Laboratory data

CuIn5Se8 (film, spray pyrolysis) | experimental | band gap 1.3 eV
InN (approximate, 2002 measurements) | experimental | band gap 0.7 eV
AgInSe2 (I-42d, chalcopyrite, 300 K) | experimental | band gap 1.24 eV
HgI2 (red, from band-edge phonon-assisted emission series, photoluminescence, 4.2 K) | experimental | band gap 2.37 eV
CdTe (298 K) | experimental | band gap 1.48 eV
B (thermal gap from intrinsic conductivity, resistance vs temperature, 800 to 1000 K) | experimental | band gap 1.55 eV
CdS (cubic, direct) | experimental | band gap 2.5 eV
Ga0.51In0.49P (direct, approximate, lattice matched to GaAs) | experimental | band gap 1.9 eV
Rb2Sn2S8 (β, orthorhombic) | experimental | band gap 2.16 eV
Cs2Te (p-type) | experimental | band gap 3.2 eV
Se (amorphous, mobility gap and density-of-states gap, approximate) | experimental | band gap 2.1 eV
AgF | experimental | band gap 2.8 eV